Reported measurements

Experiments find that B has a cohesive energy of 5.81 eV per atom.